Laboratory data

In the laboratory, CdO (cubic) shows a unit cell of a = 4.68 Å.